Laboratory data

compound	elastic constant C33 (lab-measured) [GPa]
Er (P63/mmc, hcp, adiabatic, 298 K)	85.5
Co (hcp)	358.1
Zn (hexagonal, adiabatic, 500 K)	59.82
CsH2AsO4	39.9
Mg2SiO4 (forsterite)	235.3
In (tetragonal)	45.1
Y (P63/mmc, hcp, adiabatic, 300 K)	76.9
Be (hexagonal, 298 K)	357
Co2SiO4 (300 K)	234.1
Mg (P63/mmc, hcp, 298 K)	58.1
SiC (α, 298 K)	564
CsMnBr3 (P63/mmc, 298 K)	39.3
Ca(OH)2 (P-3m1, portlandite)	33.6
Lu (P63/mmc, hcp, 147.4 K)	82.47
Dy (P63/mmc, α, hcp, adiabatic, 298 K)	78.71
In (bct, 371 K)	42.9
Ag2Al (hcp)	168.5
PbMoO4 (I41/a, 298 K)	92
Al5SiO9.5 (mullite, 298 K)	363.6
H2O (ice, adiabatic, 257 K)	14.99
CdSe (P63mc, wurtzite)	83.6
Gd	71.2
C (graphite)	37
Ru (P63/mmc, hcp, 923 K)	569.1